Experimental results

[experimental] Fe0.9969Mo0.0031 (for Fe, 973 to 1163 K): diffusion prefactor D0 = 4600 cm²/s
[experimental] Ti (β, for O, 1205 to 1415 K): diffusion prefactor D0 = 330 cm²/s